Measured properties

BaWO4 (ceramic, microwave frequency, sintered) by measurement -> static permittivity 8.2